Values from experiment

[experimental] Ag (293 K): resistivity = 1.628 μΩ cm
[experimental] Fe73.7Si16.6Al9.7 (Sendust, nominal composition from wt%): resistivity = 80 μΩ cm
[experimental] Ta (Im-3m, bcc, 300 K): resistivity = 13.1 μΩ cm
[experimental] Cs (printed as conductivity, 298 K): resistivity = 20 μΩ cm
[experimental] Fe0.78Al0.22 (12 wt% Al): resistivity = 100 μΩ cm
[experimental] Rh (cold worked, 293 K): resistivity = 4.51 μΩ cm
[experimental] Li (bcc, 77 K): resistivity = 1.04 μΩ cm
[experimental] Ag0.4Pd0.6: resistivity = 43 μΩ cm
[experimental] Cu (electrolytic conductor grade): resistivity = 1.72 μΩ cm
[experimental] Cr (273 to 373 K): resistivity = 13 μΩ cm
[experimental] Cu0.805Zn0.195 (polycrystal, 273 K): resistivity = 5.01 μΩ cm
[experimental] Be (polycrystal, total resistivity, 99.9+% pure, 1500 K): resistivity = 49.9 μΩ cm
[experimental] Ni (polycrystal, 99.94% Ni, melted and forged): resistivity = 7.236 μΩ cm
[experimental] Cu (Fm-3m, fcc, 273 K): resistivity = 1.56 μΩ cm
[experimental] SrRuO3 (Pnma, GdFeO3-type orthorhombic perovskite, approximate, 300 K): resistivity = 200 μΩ cm
[experimental] Zr (hexagonal): resistivity = 41.7 μΩ cm
[experimental] Sc5Si3 (293 K): resistivity = 143 μΩ cm
[experimental] Cs (Im-3m, bcc, 273 K): resistivity = 19 μΩ cm
[experimental] Cu (oxygen-free copper, 99.92% min): resistivity = 1.7 μΩ cm
[experimental] Mo0.945W0.055 (probably heavily worked wire, 293 K): resistivity = 6.7 μΩ cm
[experimental] Ni (78.2 K): resistivity = 0.51 μΩ cm
[experimental] Al (conductivity, conductor-grade wire, 293 K): resistivity = 2.826 μΩ cm
[experimental] HoN (cubic): resistivity = 110 μΩ cm
[experimental] Ni (printed as conductivity): resistivity = 6.9 μΩ cm
[experimental] Pt (conductivity, bulk): resistivity = 10.6 μΩ cm
[experimental] Ba (298 K): resistivity = 34 μΩ cm
[experimental] Pt (ideally pure, 80 K): resistivity = 1.91 μΩ cm
[experimental] Pt (300 K): resistivity = 9.8107 μΩ cm
[experimental] Yb (ideal, residual resistivity subtracted, 150 K): resistivity = 17.9 μΩ cm
[experimental] W0.74Re0.26 (polycrystal, 0.5 mm wire, 1773 K): resistivity = 70.6 μΩ cm
[experimental] Nb (polycrystal, bcc, 99.97 wt%, recrystallized): resistivity = 16 μΩ cm
[experimental] W (mean over crystal directions, isotropic within error, 273 K): resistivity = 4.91 μΩ cm